Laboratory data

Experiments find that Pb (polycrystal, cast, on heating, 293 to 573 K) has a linear thermal expansion coefficient of 31.4 10⁻⁶/K.
Experiment gives ZrB2 (ceramic, hexagonal) a linear thermal expansion coefficient of 6.88 10⁻⁶/K.
Experiment gives Al2O3 (ceramic, α, 293 to 1273 K) a linear thermal expansion coefficient of 8.6 10⁻⁶/K.
Experiment gives MoSi2 (293 K) a linear thermal expansion coefficient of 6.5 10⁻⁶/K.